Values from experiment

Experiment gives NaH3(SeO3)2 (P21/c, monoclinic, along principal axis 3 in (010) plane, 213 K) a linear thermal expansion coefficient of 26 10⁻⁶/K. Experiment gives Al6Si2O13 (ceramic, mullite, ceramic of density 2.80 g/cm3, 298 to 1273 K) a linear thermal expansion coefficient of 5.3 10⁻⁶/K. Experiment gives Al2O3 (ceramic, 99.5% alumina, 298 to 573 K) a linear thermal expansion coefficient of 6.6 10⁻⁶/K. Experiments find that Cu (soft, 273 to 873 K) has a linear thermal expansion coefficient of 19 10⁻⁶/K. Experiments find that Al (99.996% purity, 73 to 293 K) has a linear thermal expansion coefficient of 18 10⁻⁶/K. Experiment gives ZnO (P63mc, wurtzite, along a) a linear thermal expansion coefficient of 4.8 10⁻⁶/K. Experiments find that CaSiO3 (β, mean over a temperature range, 298 to 973 K) has a linear thermal expansion coefficient of 5.9 10⁻⁶/K. Experiments find that In0.998Pb0.002 (in the basal plane, 250 K) has a linear thermal expansion coefficient of 49 10⁻⁶/K. Experiments find that Al6Si2O13 (mullite, 298 to 1073 K) has a linear thermal expansion coefficient of 4.8 10⁻⁶/K. Experiments find that (Mo0.2Nb0.8)5Si3 (I4/mcm, powder, W5Si3 type, along a, 293 to 673 K) has a linear thermal expansion coefficient of 5.4 10⁻⁶/K. Experiments find that V2AlC (polycrystal, 211 MAX phase) has a linear thermal expansion coefficient of 9.4 10⁻⁶/K. Experiments find that YCrO3 has a linear thermal expansion coefficient of 7.8 10⁻⁶/K.